Values from experiment

## LaSr3Fe3O10 (I4/mmm, Ruddlesden-Popper n=3)
Lab-measured results
unit cell: a = 3.87 Å, c = 28.06 Å

## CaAl2O4 (powder, orthorhombic, metastable modification)
Lab-measured results
unit cell: a = 8.737 Å, b = 8.076 Å, c = 15.125 Å

## TlCl (Pm-3m, CsCl type)
Lab-measured results
unit cell: a = 3.837 Å

## Na6Al6Si6O24(CaCO3)(H2O)2 (P63, cancrinite)
Lab-measured results
unit cell: a = 12.8 Å, c = 5.1 Å

## Pd5GaAs (tetragonal)
Lab-measured results
unit cell: a = 3.949 Å, c = 6.876 Å

## ErVO3 (orthorhombic)
Lab-measured results
unit cell: a = 5.262 Å, b = 5.604 Å, c = 7.578 Å

## CrN (face centred cubic)
Lab-measured results
unit cell: a = 4.149 Å

## EuB6 (Pm-3m, cubic)
Lab-measured results
unit cell: a = 4.185 Å

## CsZnTmTe3 (orthorhombic, 153 K)
Lab-measured results
unit cell: a = 4.347 Å, b = 16.712 Å, c = 11.516 Å

## Sr2LaTa3O11
Lab-measured results
unit cell: a = 3.965 Å, b = 20.874 Å, c = 5.632 Å

## BiNbO4 (powder)
Lab-measured results
unit cell: a = 5.689 Å, b = 11.728 Å, c = 4.992 Å

## Bi (R-3m, rhombohedral)
Lab-measured results
unit cell: a = 4.53 Å, c = 11.8 Å

## CaMnSiO4 (glaucochroite)
Lab-measured results
unit cell: a = 4.91 Å, b = 11.12 Å, c = 6.49 Å

## Ga3Ho (R-3m, γ, Al3Ho type)
Lab-measured results
unit cell: a = 6.078 Å, c = 35.29 Å

## O (γ, cubic, 50 K)
Lab-measured results
unit cell: a = 6.83 Å

## Ba(Gd0.67W0.33)O3 (Fm-3m, (NH4)3FeF6 structure, ordered perovskite)
Lab-measured results
unit cell: a = 8.411 Å